Experimental results

- Ag0.833In0.167 (for Ag, 773 to 1173 K): activation energy of diffusion (lab-measured) 152 kJ/mol
- U (α, for U, 773 to 923 K): activation energy of diffusion (lab-measured) 168 kJ/mol
- Al0.449Ni0.551 (polycrystal, for Co, 1323 to 1623 K): activation energy of diffusion (lab-measured) 197 kJ/mol
- Ti (P63/mmc, α (hcp), for N): activation energy of diffusion (lab-measured) 189 kJ/mol
- Pd (tritium, for T, 273 to 323 K): activation energy of diffusion (lab-measured) 24 kJ/mol
- Ti3Al (P63/mmc, D0_19, for Fe): activation energy of diffusion (lab-measured) 277 kJ/mol
- Si (amorphous, apparent diffusion coefficient, trap-affected, approximate, for H): activation energy of diffusion (lab-measured) 140 kJ/mol
- Pt (for Pt): activation energy of diffusion (lab-measured) 285 kJ/mol